Laboratory data

Q: What bond length has been measured for Dy2(SO4)3(H2O)8 (to O(4), longest of eight Dy-O, for Dy-O)?
A: 2.5 Å.

Q: What bond length has been measured for BaTiO3 (tetragonal, Ba-OI distance, for Ba-O, 291 K)?
A: 2.8 Å.

Q: What bond length has been measured for ZnO (P63mc, zincite, mean over the four bonds of the site, for Zn-O)?
A: 2 Å.

Task: give the experimental result for Na2UO4 (Cmmm, α, shorter uranyl bond (2x), for U-O).
Answer: bond length 1.9 Å

Q: What bond length has been measured for CeFeSi (P4/nmm, PbFCl type, for Fe-Fe)?
A: 2.9 Å.

Task: give the experimental result for K2OsO2Cl4 (trans isomer, for Os-O).
Answer: bond length 1.8 Å

Q: What bond length has been measured for K2NbOF5 (P4/nmm, tetragonal, four equivalent shorter Nb-F bonds, for Nb-F)?
A: 1.8 Å.

Q: What bond length has been measured for TiFeSi (Ima2, ordered Fe2P-type superstructure, orthorhombic, shortest Ti-Si distance, for Ti-Si)?
A: 2.6 Å.

Q: What bond length has been measured for La0.7Ca0.15Sr0.15Mn0.9Ga0.1O3 (R-3c, polycrystal, rhombohedral perovskite, for Mn-O, 298 K)?
A: 2 Å.

Task: give the experimental result for Pd80Ge20 (amorphous, mean first-neighbour distance, for Ge-Pd).
Answer: bond length 2.5 Å

Q: What bond length has been measured for Cr2O3 (for Cr-O)?
A: 2 Å.

Task: give the experimental result for Dy7C2I12 (R-3, shortest Dy-Dy distance in disordered cluster, for Dy-Dy).
Answer: bond length 3.3 Å